{"formula": "Te85.5Ga13.0Sn1.5 (amorphous, mean of fitted distribution, octahedral Sn site, rapidly quenched, for Sn, 77 K)", "source": "measured", "quadrupole splitting [mm/s]": 0.61}
{"formula": "Fe4(OH)8Cl (green rust GR1, Fe(III) doublet D3, for Fe, 78 K)", "source": "measured", "quadrupole splitting [mm/s]": 0.41}